Rb2Cd2(SO4)3 (P213, langbeinite) | measured | unit cell a = 10.38 Å
PbSO3 (scotlandite, monoclinic) | measured | unit cell c = 6.41 Å
Bi12TiO20 (sillenite) | measured | unit cell a = 10.15 Å
Ca5Cl(PO4)3 (P63/m, H5_7 type) | measured | unit cell a = 9.57 Å, c = 6.81 Å
Pb0.941Cd0.059 (Fm-3m, A1 (fcc), solubility limit) | measured | unit cell a = 4.92 Å
(PNCl2)4 (E1_4 type) | measured | unit cell a = 10.83 Å, c = 5.95 Å
Th2N2Se (P-3m1, Ce2O2S type) | measured | unit cell a = 4.03 Å, c = 7.16 Å
TiPt (α, B19) | measured | unit cell a = 4.59 Å
ErNiSn (TiNiSi type) | measured | unit cell a = 7.02 Å, b = 4.42 Å, c = 7.63 Å
CuLi2N (C32 type (approximately), approximate composition) | measured | unit cell a = 3.68 Å, c = 3.77 Å
Fe3(AsO4)2(H2O)8 (parasymplesite) | measured | unit cell a = 10.34 Å, b = 13.49 Å, c = 4.78 Å
Y28O22F40 (fluorite-derived ordered superstructure, long-period superstructure repeat, ideal composition of assigned stacking) | measured | unit cell c = 155.2 Å